Measured properties

Measurements on Ir7Ta13 (P42/mnm, D8b) yield a superconducting temperature of 1.2 K. By experiment, one obtains for B2LuOs3 (hP6 CaCu5 type) a superconducting temperature of 4.6 K. By experiment, one obtains for Hg (β, bct) a superconducting temperature of 3.9 K. By experiment, one obtains for La1.94Sr0.06CuO4 (underdoped, before oxygen treatment, broad transition (±6.5 K)) a superconducting temperature of 16 K. Measurements on UPt3 (approximate) yield a superconducting temperature of 0.5 K. Measurements on Cd (cph) yield a superconducting temperature of 0.52 K. Measurements on CoSi2 (Fm-3m, C1) yield a superconducting temperature of 1.2 K. By experiment, one obtains for La1.85Sr0.15CuO4 a superconducting temperature of 34 K. By experiment, one obtains for ErRh4B4 (reentrant, normal again below 0.93 K) a superconducting temperature of 8.7 K. Measurements on Nb0.8B2 (P6/mmm, AlB2 type, arc-melted) yield a superconducting temperature of 4 K. By experiment, one obtains for Tl2Ba2CuO6 a superconducting temperature of 95 K. Measurements on V3Ga (Pm-3n, Cr3Si type, as-cast, not homogenized) yield a superconducting temperature of 13 K. Measurements on UPt3 (hexagonal) yield a superconducting temperature of 0.5 K. Measurements on Fe(Se0.8S0.2) (11, approximate) yield a superconducting temperature of 16 K. By experiment, one obtains for HgBa2CuO4 (Hg-1201, nominal formula, oxygen content slightly off-stoichiometric (y unspecified)) a superconducting temperature of 94 K. Measurements on PdH (approximate, H/Pd about 1) yield a superconducting temperature of 9 K. Measurements on CuRh2S4 yield a superconducting temperature of 4.8 K. By experiment, one obtains for Nb a superconducting temperature of 9.2 K. Measurements on Tl2Ba2CaCu2O8 (Tl2212, body-centred tetragonal, maximum Tc of the compound) yield a superconducting temperature of 108 K. By experiment, one obtains for CuZr (amorphous, metallic glass) a superconducting temperature of 0.4 K. Measurements on Tl2Ba2CaCu2O8 (Tl-2212) yield a superconducting temperature of 118 K. Measurements on ZrV2 (Laves) yield a superconducting temperature of 9.6 K. Measurements on HoBa2Cu3O7 yield a superconducting temperature of 92 K. By experiment, one obtains for YBa2Cu3O7 (film, orthorhombic perovskite (123), on SrTiO3 substrate, oxygen content about 7) a superconducting temperature of 77 K.